Reported measurements

composition & method & refractive index \\
\hline
AlFe(SO4)3(H2O)9 (at 589 nm, middle principal value) & experiment & 1.5 \\
Al2(UO2)3(PO4)2(OH)6(H2O)10 (at 589 nm, phuralumite, least principal value) & experiment & 1.6 \\
Al2O3 (R-3c, at 589 nm, corundum, synthetic ruby, in the basal plane) & experiment & 1.8 \\
YVO4 (at 1064 nm, Nd3+ doped, in the basal plane) & experiment & 2 \\
Ca5(PO4)3F (P63/m, about 1% Nd-doped, in the basal plane) & experiment & 1.6 \\
As2O3 (cubic (octahedral), red light) & experiment & 1.7 \\
SrCl2(H2O)2 (at 589 nm, middle principal value) & experiment & 1.6 \\
Mg7(SiO4)3F2 (at 589 nm, humite, middle principal value) & experiment & 1.6 \\
CaSiO3 (α, pseudowollastonite) & experiment & 1.6 \\
ZnS (at 3000 nm, Cleartran grade, 298 K) & experiment & 2.3 \\
KCl (at 1064 nm) & experiment & 1.5 \\
K (Im-3m, at 313 nm, bcc) & experiment & 0.39 \\